Reported measurements

composition, source, vacancy migration energy [eV]
"Si (n-type, double negative charge state)", measured, 0.18
W, measured, 1.9
Ag0.7Zn0.3, measured, 0.6
"UO2 (Fm-3m, fluorite, approximate, inferred from cation diffusion, for U)", measured, 3
"Si (neutral vacancy, for Si)", measured, 0.4
KBr (for Br), measured, 0.9
"CsI (cation migration, for Cs)", measured, 0.58
"TiC0.62 (fast-neutron irradiated, annealing stage around 600 C, for C)", measured, 4.6
"Pt (average of reported values, low quenched-in vacancy concentration, for Pt)", measured, 1.3
"PbCl2 (anion vacancy, migration enthalpy, for Cl)", measured, 0.35
AgBr (for Ag), measured, 0.36
"Pt (Fm-3m, fcc)", measured, 1.4
Pt, measured, 1.4
"KCl (anion vacancy, migration enthalpy, for Cl)", measured, 1
Mo (bcc), measured, 1.3
"KCl (for Cl, 833 to 1033 K)", measured, 0.95
Al (single vacancy), measured, 0.58
RbCl (for Cl), measured, 0.72
Fe (fcc), measured, 1.3
"NaCl (cation vacancy, anion contribution neglected, for Na)", measured, 0.8